Measurements on Ag (annealed, >99.9% purity, 296 K) yield a Young's modulus of 76 GPa.
Measurements on H2O (P63/mmc, Ih, near the melting point, softest direction, along inclined to c and a) yield a Young's modulus of 8.6 GPa.
Measurements on KGd(WO4)2 (monoclinic, along a) yield a Young's modulus of 116 GPa.
By experiment, one obtains for Y3Al5O12 (Nd-doped) a Young's modulus of 277 GPa.